Values from experiment

| composition | Néel temperature [K], experimental |
|---|---|
| SmBa2Cu3O7 (ordering of Sm moments) | 0.6 |
| ErFeO3 (Fe sublattice ordering) | 643 |
| DyFeO3 (orthoferrite) | 650 |
| CaRhO3 (Cmcm, post-perovskite, canted antiferromagnet) | 90 |
| FeO | 187 |
| Ba2Cu3O4Cl2 (I4/mmm, ordering of Cu_A sublattice) | 337 |
| MnTe2 | 83 |
| ErCo2Ge2 | 4.2 |
| Mn0.7Ni0.3 | 400 |
| NdBa2Cu3O6.1 (ordering of Cu(2) plane sites) | 400 |
| La2CuO4 | 320 |
| NaMnF3 (Pnma, orthorhombic) | 67 |
| Fe2SiO4 (Pnma, fayalite, approximate value, synthetic crystal) | 65 |
| Mn3ZnN | 190 |
| Pr0.5Sr0.38Ca0.12MnO3 (perovskite, antiferromagnetic insulator to ferromagnetic metal transition) | 190 |
| Fe2As | 368 |